| composition | unit cell, experimental |
|---|---|
| Ba4Ge3S9Cl2 (hexagonal) | a = 9.82 Å, c = 12.054 Å |
| NiBi (P63/mmc, NiAs type, composition may deviate from nominal) | a = 4.07 Å, c = 5.36 Å |
| Hf (hexagonal) | a = 3.2 Å |
| MnTa2O6 (P42/mnm, trirutile) | a = 4.773 Å, c = 9.31 Å |
| SrF2 (host lattice for dilute Eu2+ doping) | a = 5.8 Å |
| SiP2O7 (AII, tetragonal) | a = 22.4 Å, c = 14.9 Å |
| BaAl2Si2O8 (orthorhombic) | a = 5.293 Å, b = 9.168 Å, c = 7.79 Å |
| KFeCu6BiO4(SO4)5Cl (P4/ncc, atlasovite) | a = 9.86 Å, c = 20.58 Å |
| InN (hexagonal) | a = 3.544 Å |
| B13C2 (rhombohedral, hexagonal axes) | a = 5.67 Å, c = 12.19 Å |
| PbTiO3 (P4mm, tetragonal perovskite, 298 K) | a = 3.902 Å, c = 4.156 Å |
| PrRhO3 (orthorhombic, Pnma setting) | a = 5.74 Å, b = 7.803 Å, c = 5.417 Å |
| Mg2B2O5 (H, triclinic) | a = 6.18 Å, c = 3.11 Å |
| YC2 (I4/mmm, tetragonal, CaC2 type) | a = 3.66 Å, c = 6.169 Å |
| KNaSe (anti-PbCl2) | a = 7.884 Å, b = 4.706 Å, c = 8.704 Å |
| Li2Se (CaF2 type) | a = 6.017 Å |